compound	Young's modulus (measured) [GPa]
Al67Ti25Fe8 (Pm-3m, L1_2, 298 K)	192
Si (isotropic aggregate from single-crystal data)	162.9
BaTiO3 (ceramic, poled)	118
Cu (bulk reference value, conventional grain size)	131
Cu (623 K)	95.8
H2O (ice, 273 K)	9.5
Mo	323.7
Ba8Au6Ge40 (298 K)	70